Reported measurements

## Pb4Fe2MnWO12 (perovskite)
Measured results
magnetic order: ferrimagnetic

## ZnCr2S4
Measured results
magnetic order: antiferromagnetic

## UCu2P2
Measured results
magnetic order: ferromagnetic

## La0.31Fe0.69 (amorphous, film)
Measured results
magnetic order: ferromagnetic

## UFe4P12 (Im-3, filled skutterudite)
Measured results
magnetic order: ferromagnetic

## CrTe2 (film, ultrathin film, at room temperature)
Measured results
magnetic order: ferromagnetic

## Co (Im-3m, film, bcc)
Measured results
magnetic order: ferromagnetic

## Cr7Te8
Measured results
magnetic order: ferromagnetic

## FeBO3 (R-3c, calcite, canted, easy-plane weak ferromagnet)
Measured results
magnetic order: antiferromagnetic

## GdRuSi (P4/nmm, CeFeSi type)
Measured results
magnetic order: ferromagnetic

## CeCu2Ge2
Measured results
magnetic order: antiferromagnetic

## Tb0.66Y0.34Sb (MnO-type magnetic structure)
Measured results
magnetic order: antiferromagnetic

## Ba2FeMoO6 (ordered perovskite)
Measured results
magnetic order: ferrimagnetic

## Fe2O3 (maghemite (γ, defect inverse spinel))
Measured results
magnetic order: ferrimagnetic

## Tm (P63/mmc, hcp, below 40 K, four spins up three down along c)
Measured results
magnetic order: ferrimagnetic

## Er0.9Tb0.1 (conical, helical basal plane component)
Measured results
magnetic order: ferromagnetic